According to lab measurements, PbSe (band curvature, longitudinal, 298 K) has an electron mass of 0.085 m_e.
In the laboratory, GaAs (5.4e+18 carriers per cm³, n-type, heavily doped, at Fermi level) shows an electron mass of 0.086 m_e.
According to lab measurements, HgTe (along [011]) has an electron mass of 0.032 m_e.
According to lab measurements, CdAs2 (tetragonal, longitudinal) has an electron mass of 0.15 m_e.
In the laboratory, CdS (P63mc, wurtzite) shows an electron mass of 0.208 m_e.
In the laboratory, Sn (α, from low-temperature measurements) shows an electron mass of 0.028 m_e.
According to lab measurements, ZnO has an electron mass of 0.318 m_e.
In the laboratory, GaAs (5.4e+18 carriers per cm³, n-type, heavily doped) shows an electron mass of 0.089 m_e.
According to lab measurements, Ga0.5In0.5Sb (polycrystal, 3.1e+17 carriers per cm³, n-type, 300 K) has an electron mass of 0.029 m_e.
According to lab measurements, SnO2 (in the basal plane) has an electron mass of 0.299 m_e.
According to lab measurements, CdTe (band mass, corrected for polaron coupling) has an electron mass of 0.0909 m_e.
According to lab measurements, AlAs (longitudinal, 300 K) has an electron mass of 1.1 m_e.
According to lab measurements, PbTe (rock salt, density-of-states) has an electron mass of 0.05 m_e.
According to lab measurements, Si (density-of-states, six or four valleys included, derived from longitudinal and transverse masses) has an electron mass of 1.062 m_e.
According to lab measurements, PbSe (Fm-3m, rock salt, transverse, 77 K) has an electron mass of 0.05 m_e.
In the laboratory, GaP0.3As0.7 (2.5e+18 carriers per cm³, n-type, 300 K) shows an electron mass of 0.18 m_e.
In the laboratory, Cd2SnO4 (film, 2.8e+20 carriers per cm³, degenerate n-type, varies with carrier density) shows an electron mass of 0.22 m_e.
In the laboratory, Si (Fd-3m, diamond, longitudinal, 300 K) shows an electron mass of 0.91 m_e.
According to lab measurements, Ge (averaged value) has an electron mass of 0.55 m_e.
In the laboratory, Te (in the basal plane, 300 K) shows an electron mass of 0.1 m_e.
According to lab measurements, (Cd0.7Zn0.28Mn0.02)3As2 (1e+18 carriers per cm³, cyclotron mass at Fermi level, zero-field value, degenerate n-type) has an electron mass of 0.032 m_e.
In the laboratory, Mg2Si shows an electron mass of 0.5 m_e.
In the laboratory, Hg0.8025Cd0.1975Te (3.1e+15 carriers per cm³, at Fermi level, degenerate n-type, 4.2 K) shows an electron mass of 0.00755 m_e.
According to lab measurements, Ge (transverse, 4 K) has an electron mass of 0.082 m_e.